Measured properties

When Se (β) is measured, the density is 4.8 g/cm³. When CaSO4(H2O)2 (gypsum (alabaster)) is measured, the density is 2.3 g/cm³. Researchers measured AgBiS2 (300 K) and found that its density is 7.02 g/cm³. When Pd (metallurgical (wrought) metal) is measured, the density is 12.02 g/cm³. Researchers measured Zn2(AsO4)(OH) (Pnnm, adamite, natural, Mapimi, near-pure analysis) and found that its density is 4.43 g/cm³. When Ar (fcc, at triple point) is measured, the density is 1.623 g/cm³. When ZnSe (F-43m, zincblende) is measured, the density is 5.266 g/cm³. Researchers measured NbBe12 (tetragonal) and found that its density is 2.91 g/cm³. Researchers measured Fe0.904Ni0.096 and found that its density is 7.88 g/cm³. When LiAlPO4F (P-1, amblygonite, specific gravity) is measured, the density is 3 g/cm³. When Se (metallic, 298 K) is measured, the density is 4.79 g/cm³. Researchers measured Ge (cubic) and found that its density is 5.32 g/cm³. Researchers measured MoB (β) and found that its density is 8.4 g/cm³. Researchers measured Na3As (P63/mmc, Na3As type) and found that its density is 2.37 g/cm³. Researchers measured TbFeO3 (Pnma, orthorhombic perovskite) and found that its density is 7.66 g/cm³. Researchers measured CoGe1.5Se1.5 (skutterudite-type, ordered anions, 298 K) and found that its density is 6.65 g/cm³. When Tb4(SiS4)3 (monoclinic, calculated from X-ray cell) is measured, the density is 4.256 g/cm³. When Fe (purified, 0.05% impurities) is measured, the density is 7.88 g/cm³. Researchers measured Fe2O3 (R-3c, hematite, specific gravity) and found that its density is 5.26 g/cm³. Researchers measured Na4Ge2S6(H2O)14 (triclinic) and found that its density is 1.778 g/cm³. Researchers measured UO2 (fcc, theoretical density from unit cell, 298 K) and found that its density is 10.97 g/cm³. Researchers measured Cu2O (cuprite, mineral, specific gravity) and found that its density is 6.14 g/cm³. When Ca2Mn2B4O7(OH)6 (roweite) is measured, the density is 2.93 g/cm³. Researchers measured Cd(OH)2 (listed as trigonal or amorphous, 288 K) and found that its density is 4.79 g/cm³. When SiO2 (amorphous, film, UV photo-oxidized Si, 172 nm irradiation) is measured, the density is 2.27 g/cm³. Researchers measured Ce4As3 (I-43d, anti-Th3P4 type) and found that its density is 7.028 g/cm³. When CuMnO2 (crednerite) is measured, the density is 5.3 g/cm³. Researchers measured C (Fd-3m, diamond, calculated from X-ray cell) and found that its density is 3.515 g/cm³. When Ba2CaMgAl2F14 (usovite, calculated from X-ray cell) is measured, the density is 4.26 g/cm³. When Ar (solid) is measured, the density is 1.65 g/cm³. When La (298 K) is measured, the density is 6.194 g/cm³. Researchers measured Eu (bcc) and found that its density is 5.17 g/cm³.